Experimental results

Researchers measured In (along c, 4 K) and found that its linear thermal expansion coefficient is -1.05 10⁻⁶/K.

Researchers measured GaP (773 K) and found that its linear thermal expansion coefficient is 6.2 10⁻⁶/K.